According to lab measurements, Fe3C (nonmagnetic high-pressure state, extrapolated to zero pressure, MgO pressure scale, 300 K) has a bulk modulus of 323 GPa.

According to lab measurements, VBr2 has a bulk modulus of 23.9 GPa.

In the laboratory, H2 (solid, isothermal, 4 K) shows a bulk modulus of 0.166 GPa.

In the laboratory, MgSiO3 (R-3, akimotoite, isothermal, corrected from adiabatic value, 298 K) shows a bulk modulus of 210 GPa.

According to lab measurements, Ne (solid) has a bulk modulus of 1.12 GPa.

In the laboratory, SiC (approximate) shows a bulk modulus of 220 GPa.

In the laboratory, InAs (300 K) shows a bulk modulus of 58 GPa.

According to lab measurements, Mg1.8Fe0.2SiO4 (Fd-3m, ringwoodite, hydrous, 0.93 wt% H2O, approximate composition Fo90; third-order Birch-Murnaghan fit, K' = 7.9) has a bulk modulus of 169 GPa.

In the laboratory, SiO2 (amorphous, adiabatic) shows a bulk modulus of 36 GPa.

In the laboratory, WSi2 shows a bulk modulus of 222 GPa.

According to lab measurements, Ru has a bulk modulus of 316 GPa.

According to lab measurements, MgGeO3 (high-clinoenstatite) has a bulk modulus of 131 GPa.

In the laboratory, HgS shows a bulk modulus of 68.6 GPa.

According to lab measurements, BeO (P63mc, wurtzite, adiabatic, Hill average of single-crystal elastic constants, 298 K) has a bulk modulus of 224.4 GPa.

According to lab measurements, CaCO3 (R-3c, calcite, Reuss value from measured single-crystal elastic constants, 498 K) has a bulk modulus of 68.2 GPa.

According to lab measurements, Na0.52WO3 (cubic, adiabatic, from single-crystal elastic constants, 521 K) has a bulk modulus of 208.3 GPa.

In the laboratory, Au (Fm-3m, fcc, adiabatic, 293 K) shows a bulk modulus of 173 GPa.

In the laboratory, Ag0.9647Zn0.0353 (from (C11+2C12)/3) shows a bulk modulus of 101.4 GPa.

In the laboratory, NaF (Fm-3m, rocksalt, low-temperature limit) shows a bulk modulus of 51.4 GPa.

In the laboratory, Sn shows a bulk modulus of 56.82 GPa.

According to lab measurements, Cd has a bulk modulus of 45 GPa.

In the laboratory, Fe0.924O (wustite, periclase group, adiabatic) shows a bulk modulus of 144 GPa.

According to lab measurements, LiI (Murnaghan equation fit) has a bulk modulus of 16.83 GPa.

In the laboratory, RbCl (Fm-3m, rock salt, adiabatic, 295 K) shows a bulk modulus of 16.21 GPa.